Values from experiment

As measured, Fe2O3 (maghemite) is found to have a Vickers hardness of 946 kgf/mm².
As measured, MoB2 (film, thermally sprayed coating) is found to have a Vickers hardness of 2350 kgf/mm².
Al2O3 (corundum, microhardness) was studied experimentally, and its Vickers hardness equals 2300 kgf/mm².
AgPb3MnSb5S12 (uchucchacuaite, 100 g load) was studied experimentally, and its Vickers hardness equals 168 kgf/mm².
B was studied experimentally, and its Vickers hardness equals 2950 kgf/mm².
As measured, SiC (ceramic, load-independent true hardness HV0, direct sintered, density 3.147 g/cm3) is found to have a Vickers hardness of 2400 kgf/mm².
Pd76Cu7Si17 (amorphous, film) was studied experimentally, and its Vickers hardness equals 515 kgf/mm².
Mg24Dy5 (second-phase crystals in Mg alloy, 523 K) was studied experimentally, and its Vickers hardness equals 146 kgf/mm².
Pr (dhcp, 10 kg load) was studied experimentally, and its Vickers hardness equals 37 kgf/mm².
As measured, Pd0.929Al0.034Ru0.037 (fcc, annealed) is found to have a Vickers hardness of 158 kgf/mm².
As measured, FeO (load 0.05 kgf) is found to have a Vickers hardness of 550 kgf/mm².
As measured, Ru (as melted) is found to have a Vickers hardness of 455 kgf/mm².
As measured, GaAs (F-43m, sphalerite, square pyramid indenter) is found to have a Vickers hardness of 700 kgf/mm².
As measured, Fe is found to have a Vickers hardness of 120 kgf/mm².
As measured, SiB6 (orthorhombic, 0.1 kgf load) is found to have a Vickers hardness of 2300 kgf/mm².
As measured, Pt (film, electroplated from aqueous hexahydroxyplatinate bath, annealed at 800 C) is found to have a Vickers hardness of 70 kgf/mm².